Experimental results

- Si: bulk modulus (experimental) 97.74 GPa
- Re (300 K): bulk modulus (experimental) 372 GPa